Values from experiment

Experiments find that Rb (Im-3m, bcc, 298 K) has an elastic constant C11 of 3 GPa. Experiments find that Ni3Al (Pm-3m, L1_2, extrapolated to 0 K, 0 K) has an elastic constant C11 of 230 GPa. Experiment gives AgBr (Fm-3m, rock-salt, 300 K) an elastic constant C11 of 56.3 GPa. Experiment gives MgSiO3 (enstatite, orthorhombic, adiabatic, 298 K) an elastic constant C11 of 225 GPa. Experiments find that KMg3(AlSi3O10)(OH)2 (phlogopite) has an elastic constant C11 of 180 GPa. Experiments find that Ba has an elastic constant C11 of 12.6 GPa. Experiment gives Ag (extrapolated to 0 K, 0 K) an elastic constant C11 of 131.5 GPa. Experiment gives Mg2Ge (adiabatic, 298 K) an elastic constant C11 of 118 GPa. Experiments find that NaMgF3 (orthorhombic perovskite, 298 K) has an elastic constant C11 of 125.7 GPa. Experiments find that PbS (cubic) has an elastic constant C11 of 139 GPa. Experiments find that SiO2 (α-quartz, 293 K) has an elastic constant C11 of 86.8 GPa. Experiment gives Ge (cubic) an elastic constant C11 of 128.9 GPa. Experiment gives Mg0.8Fe0.2SiO3 (orthorhombic pyroxene, 298 K) an elastic constant C11 of 228.6 GPa. Experiments find that Au0.5758Ni0.4242 (Fm-3m, A1, adiabatic, 298 K) has an elastic constant C11 of 199.5 GPa. Experiments find that S (α) has an elastic constant C11 of 14.22 GPa. Experiments find that (ZrO2)0.8891(Y2O3)0.1109 (cubic, 473 K) has an elastic constant C11 of 395.6 GPa.